Values from experiment

Al2O3 (amorphous, film, approximate, at about 160 nm indentation depth, strong indentation size effect, sputtered film, nanoindentation, 298 K) by measurement -> Young's modulus 150 GPa